According to lab measurements, Ti (polycrystal, β, Fe-55 tracer, for Fe, 1173 to 1523 K) has a diffusion prefactor D0 of 0.0078 cm²/s.

In the laboratory, Se (hexagonal, for Se, in the basal plane, 425 to 488 K) shows a diffusion prefactor D0 of 100 cm²/s.

According to lab measurements, NbC0.87 (for Nb, 2373 to 2673 K) has a diffusion prefactor D0 of 4.5 cm²/s.

In the laboratory, Sn (for Cd, along [001], 460 to 500 K) shows a diffusion prefactor D0 of 220 cm²/s.

According to lab measurements, InSb (for Co) has a diffusion prefactor D0 of 1e-07 cm²/s.

In the laboratory, Si (vacancy-limited, interstitial-substitutional mechanism, for Au) shows a diffusion prefactor D0 of 11500 cm²/s.

According to lab measurements, Ti (polycrystal, β, first term (A1) of two-exponential fit, for Mn, 1203 to 1923 K) has a diffusion prefactor D0 of 4.3 cm²/s.

According to lab measurements, GaAs (interstitial diffusion, low concentration limit, for Cu) has a diffusion prefactor D0 of 0.03 cm²/s.

In the laboratory, Cu0.417Zn0.583 (γ brass, interdiffusion, for Zn, 648 to 923 K) shows a diffusion prefactor D0 of 0.0245 cm²/s.

According to lab measurements, Ge (low dopant concentration, for Ga) has a diffusion prefactor D0 of 40 cm²/s.

In the laboratory, PbSe (slow component, for Na, 673 to 1123 K) shows a diffusion prefactor D0 of 15 cm²/s.

According to lab measurements, Ti0.3U0.7 (γ, chemical interdiffusion, for Ti-U, 1223 to 1348 K) has a diffusion prefactor D0 of 0.0016 cm²/s.

According to lab measurements, Ge (donor dopant, for P) has a diffusion prefactor D0 of 2.5 cm²/s.

In the laboratory, Fe (Im-3m, polycrystal, α, paramagnetic, for Mn, 1073 to 1173 K) shows a diffusion prefactor D0 of 0.35 cm²/s.

In the laboratory, YPO4 (I41/amd, zircon structure, 3He, synthetic, for He) shows a diffusion prefactor D0 of 13600 cm²/s.

In the laboratory, Pd (dilute alpha-phase Pd-D, mean of five measurements, for D) shows a diffusion prefactor D0 of 0.00259 cm²/s.